| compound | linear thermal expansion coefficient [10⁻⁶/K], lab-measured |
|---|---|
| La2O3 (298 K) | 13 |
| NaBrO3 (393 K) | 38 |
| Mo (bcc, 298 K) | 5.4 |
| NbBe12 (mean, 80-2700 F, 300 to 1755 K) | 17 |
| La7Sr3Si6O24 (ceramic, apatite, 373 to 1273 K) | 8.9 |
| PuO2 (Fm-3m, CaF2 type, 298 K) | 7.8 |
| Ti4AlN3 (hexagonal, along c) | 8.8 |
| Sc2(MoO4)3 | -5.6 |
| TiC (ceramic, hot-pressed or sintered, 298 to 1073 K) | 7.4 |
| ZrW2O8 | -9.1 |
| Zr (polycrystal, alpha, 293 K) | 5.8 |
| (Mg0.7Co0.1Li0.1Sc0.1)2Si2O6 (protopyroxene, mean from room temperature, along a) | 6.5 |
| Nd (P63/mmc, α-La type, 298 K) | 9.6 |
| (ZrO2)0.89(Sc2O3)0.11 (mean) | 10 |
| GaN (along a, 703 K) | 6.2 |
| MgCO3 (magnesite) | 11 |
| InN (P63mc, wurtzite, along a, 300 K) | 3.1 |
| ZrC (mean from room temperature to between 540 and 980 C) | 6.7 |
| Li (100 to 273 K) | 34 |
| Co (293 to 313 K) | 14 |
| SiC (β, whisker, along fiber axis, 500 to 1000 K) | 4.3 |
| Y2.24Gd0.76Fe5O12 (polycrystal, 298 K) | 8 |
| Ba (400 K) | 20 |
| Sr2MgMoO6 (perovskite, oxygen-deficient, in air, 691 to 1074 K) | 13 |